As measured, ZrW2O8 (P213, α, to orthorhombic γ phase, 298 K) is found to have a transition pressure of 0.2 GPa. As measured, Ag3Co(CN)6 (P-31m, trigonal, to monoclinic phase, shear-sensitive) is found to have a transition pressure of 0.3 GPa. InP (F-43m, zincblende, to NaCl structure) was studied experimentally, and its transition pressure equals 9.8 GPa. Fe0.798V0.202 (powder, α (bcc), to ε (hcp), onset on loading, corrected for pressure gradient) was studied experimentally, and its transition pressure equals 33 GPa.